[experimental] BaSnS2 (monoclinic, from X-ray cell): density = 4.6 g/cm³
[experimental] Na4SnS4 (tetragonal, calculated from X-ray cell): density = 2.6 g/cm³